Laboratory data

Measurements on Co0.99Pt0.01 (cubic, Au from 197Pt decay in Co source, field negative, for Au) yield a hyperfine field of 990 kOe.
Measurements on Fe2O3 (product of ferric oxalate decomposed at 500 C, for Fe, 298 K) yield a hyperfine field of 490 kOe.
Measurements on CoO (Fe3+ impurity in CoO host, for Fe, 78 K) yield a hyperfine field of 557 kOe.
Measurements on LuFe4B (CeCo4B type, main subspectrum, 50% of intensity, attributed to 6i site, for Fe, 4 K) yield a hyperfine field of 196 kOe.